Values from experiment

composition & method & cohesive energy [kcal/mol] \\
\hline
Al (enthalpy of atomisation at 298 K, 298 K) & experiment & 78.7 \\